Reported measurements

| compound | piezoelectric coefficient e22 [C/m²], measured |
|---|---|
| LiNbO3 (R3c) | 2.5 |
| LiTaO3 (trigonal) | 1.6 |